## ZrO2 (ceramic, structural zirconia ceramic)
Lab-measured results
melting point: 2700 °C

## GeBi4Te7 (trigonal, incongruent)
Lab-measured results
melting point: 575 °C

## TiAl3 (I4/mmm, D0_22, incongruent, peritectic to liquid + TiAl)
Lab-measured results
melting point: 1400 °C

## YbCl2 (orthorhombic)
Lab-measured results
melting point: 702 °C

## Li6Hg (incongruent)
Lab-measured results
melting point: 165 °C

## NiI2 (in sealed tube)
Lab-measured results
melting point: 797 °C

## SnI4 (cubic)
Lab-measured results
melting point: 144.5 °C

## TiC (approximate)
Lab-measured results
melting point: 3100 °C

## NaHSO4(H2O)1 (monoclinic)
Lab-measured results
melting point: 58.54 °C

## TaCo (μ, congruent)
Lab-measured results
melting point: 1700 °C

## FeBe2 (P63/mmc, hexagonal, MgZn2 type)
Lab-measured results
melting point: 1420 °C

## Ti (Im-3m, bcc (β))
Lab-measured results
melting point: 1662 °C

## P4Se3
Lab-measured results
melting point: 245 °C

## Pt (ccp)
Lab-measured results
melting point: 1769.3 °C

## Ar (fcc)
Lab-measured results
melting point: -189.2 °C

## TlBiSe2 (R-3m, rhombohedral)
Lab-measured results
melting point: 720 °C